When Na2Se (powder, 298.15 K) is measured, the formation enthalpy is -332.2 kJ/mol.
When PbO (litharge, 298 K) is measured, the formation enthalpy is -219 kJ/mol.
Researchers measured SiI4 (298.15 K) and found that its formation enthalpy is -189.53 kJ/mol.
Researchers measured Al2SiO4F2 (topaz, 298.15 K) and found that its formation enthalpy is -3084.5 kJ/mol.